Experimental results

compound	melting point (experimental) [K]
CrSi2	1730